compound	saturation moment per atom (lab-measured) [μB]
PbFe12O19 (M-type hexagonal ferrite, per formula unit, at 0 K, 0 K)	0.61
NiMnSb (Heusler)	1.3
Gd2Co7B3 (P6/mmm)	0.88
Gd0.8Nd0.2Co5	0.53